Experimental results

[measured] W2C: melting point = 2860 °C
[measured] K2Ti6O13 (fibres): melting point = 1375 °C
[measured] FeBe2 (P63/mmc, MgZn2 type (C14)): melting point = 1480 °C
[measured] S2F10: melting point = -52.7 °C
[measured] CuFeCl4 (congruent): melting point = 320 °C
[measured] Lu (hexagonal): melting point = 1660 °C
[measured] ThC2 (γ, cubic): melting point = 2610 °C
[measured] Ru7B3 (hexagonal, approximate): melting point = 1660 °C
[measured] K (rounded to nearest 10 C): melting point = 60 °C
[measured] Ti5Si3 (P63/mcm, D88, congruent): melting point = 2130 °C
[measured] GaP: melting point = 1457 °C
[measured] Zr5Si3: melting point = 2150 °C
[measured] Ce2O3 (congruent): melting point = 2240 °C
[measured] Cu0.694Al0.275Ni0.031: melting point = 1060 °C
[measured] Mo0.835W0.165: melting point = 2675 °C
[measured] CsHg4: melting point = 164 °C
[measured] BaAl2O4 (congruent): melting point = 1815 °C
[measured] LiAl (Fd-3m, B32): melting point = 718 °C
[measured] S (monoclinic (β)): melting point = 119 °C
[measured] S (ordinary sulfur): melting point = 115.21 °C
[measured] Mg24Ho5 (I-43m, αMn type, incongruent (peritectic)): melting point = 600 °C
[measured] Xe (solid): melting point = -112 °C
[measured] HfC (cubic): melting point = 3890 °C
[measured] Te (hexagonal): melting point = 449 °C